Laboratory data

## Lu2O3 (Ia-3, C-type, to B-type monoclinic, approximate)
Measured results
transition pressure: 12 GPa